Values from experiment

- MgO (catalyst support, listed as n-type): work function (measured) 3.5 eV